## Cr (Im-3m, bcc)
Measured results
heat capacity: 24 J/(mol K)

## P (red, 298 K)
Measured results
heat capacity: 21.24 J/(mol K)